Values from experiment

Experiments find that CaTiO3 (orthorhombic perovskite, average over axes, 293 K) has a linear thermal expansion coefficient of 11 10⁻⁶/K.

Experiment gives Al (99.5% purity (1350 aluminum), 293 to 573 K) a linear thermal expansion coefficient of 25.5 10⁻⁶/K.